Laboratory data

| composition | defect level below the conduction band [meV], measured |
|---|---|
| Ge (neutral donor, ionization energy, for Sb) | 10.19 |
| GaAs (0/- transition, semi-insulating, approximate, for As vacancy) | 60 |